Experimental results

compound & method & Curie temperature [K] \\
\hline
RbMg0.40Co0.60F3 (approximate) & experiment & 25 \\
La0.7Sr0.3MnO3 & experiment & 354 \\
Eu0.70Sr0.30S & experiment & 8.45 \\
Er & experiment & 19.6 \\
La0.7Ca0.25Sr0.05MnO3 (Pnma, polycrystal, orthorhombic perovskite, at 10 Oe) & experiment & 279 \\
NiCo2O4 (Fd-3m, spinel, approximate) & experiment & 350 \\
CdCr2S4 (spinel) & experiment & 86 \\
Fe1.4Ga1.6O4 (spinel) & experiment & 213 \\